Laboratory data

composition & method & formation enthalpy [kcal/mol] \\
\hline
Ba5(IO6)2 (298 K) & experiment & -944.7 \\
FeOCl (298 K) & experiment & -97.65 \\
K2O (298 K) & experiment & -86 \\
KI3 (298 K) & experiment & -78.4 \\
Fe3C (orthorhombic, 298 K) & experiment & 5.98 \\
CaSO4 (anhydrite, insoluble) & experiment & -342.76 \\
Fe2Al9Si4O23(OH) (staurolite) & experiment & -2882.1 \\
Mg(NO3)2(H2O)2 (298 K) & experiment & -336.8 \\
U3Ge5 (298 K) & experiment & -57.3 \\
LiF (298 K) & experiment & -145.7 \\
KF (Fm-3m, rock salt) & experiment & -134 \\
MgCl2 (298 K) & experiment & -151 \\
FeOOH (α, goethite) & experiment & -133.6 \\
YN (298 K) & experiment & -71.5 \\
MoB (298 K) & experiment & -21 \\
ZnS (P63mc, wurtzite, 298 K) & experiment & -46 \\
MnSi1.7 (298 K) & experiment & -18.069 \\
PbBr2 (298 K) & experiment & -66.3 \\
ThOBr2 (298 K) & experiment & -283 \\
VO2Cl (298 K) & experiment & -183 \\
MgCe (CsCl type, 298 K) & experiment & -3.85 \\
SiO2 (amorphous, 298 K) & experiment & -215.33 \\
Bi2Te3 (reduced to 298 K from high-temperature data, 298 K) & experiment & -20.2 \\
P4O10 (relative to white phosphorus, 298 K) & experiment & -713.2 \\